Values from experiment

In the laboratory, Pr0.6Sr0.4Fe0.1Mn0.9O3 (Pnma, polycrystal, orthorhombic perovskite) shows a Curie temperature of 129 K. In the laboratory, Ni48.9Mn27.7Ga23.4 shows a Curie temperature of 373 K. In the laboratory, HoAl1.92Ni0.08 shows a Curie temperature of 46 K. According to lab measurements, Tb (P63/mmc, hcp, ferromagnetic to antiferromagnetic transition, weak field) has a Curie temperature of 218 K. According to lab measurements, YFe10Si2 (I4/mmm, ThMn12 type, nominal composition) has a Curie temperature of 597 K. In the laboratory, NdCoAsO (polycrystal, approximate; paramagnetic to ferromagnetic, becomes antiferromagnetic at lower temperature) shows a Curie temperature of 75 K. According to lab measurements, SrFe12O19 (M-type hexaferrite, boron doped; printed as T_N) has a Curie temperature of 729 K. According to lab measurements, Ni3Ga (fcc, ordered, doped with 0.9 at.% Fe) has a Curie temperature of 80 K. In the laboratory, FeH3(PO4)2(H2O)2.5 (powder, approximate, canted ferrimagnet) shows a Curie temperature of 27 K. In the laboratory, GdAl2 (Fd-3m, C15) shows a Curie temperature of 170 K. According to lab measurements, Co2FeSi (bulk) has a Curie temperature of 1100 K. In the laboratory, Ni84.3Co0.5Al15.1 (polycrystal) shows a Curie temperature of 195 K. In the laboratory, GdNi1.05Al0.95 (P-62m, Fe2P type) shows a Curie temperature of 61 K. In the laboratory, La0.7Sr0.3Mn0.85Cu0.15O3 (R-3c, rhombohedral) shows a Curie temperature of 250 K. In the laboratory, MnCoGe (Pnma, TiNiSi type) shows a Curie temperature of 345 K. In the laboratory, FeMnGe (ferromagnetic to paramagnetic; ferrimagnetic at lower temperature) shows a Curie temperature of 385 K. In the laboratory, Fe17Y2 shows a Curie temperature of 317 K. In the laboratory, Np3As4 shows a Curie temperature of 81 K. According to lab measurements, Gd has a Curie temperature of 294 K. In the laboratory, Co2TaAl shows a Curie temperature of 260 K. In the laboratory, La0.8Sr0.2MnO3 (film, perovskite, polycrystalline PLD film on Si(100), measured in 5 kOe) shows a Curie temperature of 230 K. In the laboratory, DyOs2 (P63/mmc, MgZn2 type) shows a Curie temperature of 15 K. In the laboratory, Gd2Fe14B shows a Curie temperature of 660 K. In the laboratory, La0.6Bi0.4Mn0.6Ni0.4O3 (approximate, onset of short-range cluster-glass type ferromagnetism) shows a Curie temperature of 190 K.